| Material | Energy gap (eV) |
|---|---|
| BaPb0.75Bi0.25O3 | 0 |
| Bi2InNbO7 | 2.7 |